Laboratory data

[measured] (PbO)4PbSO4: formation enthalpy = -1810 kJ/mol
[measured] Al2SiO5 (Pnnm, andalusite, 298 K): formation enthalpy = -2590 kJ/mol
[measured] (Co(NH3)5Cl)Cl2 (298.15 K): formation enthalpy = -1020 kJ/mol
[measured] ZrI3: formation enthalpy = -431 kJ/mol
[measured] Li2O2 (hexagonal, 298 K): formation enthalpy = -634 kJ/mol
[measured] NiF2 (298 K): formation enthalpy = -652 kJ/mol
[measured] Na2Se2O7 (from reaction with lead nitrate solution, 298.15 K): formation enthalpy = -1330 kJ/mol
[measured] Ni3Al (cubic, 298 K): formation enthalpy = -153 kJ/mol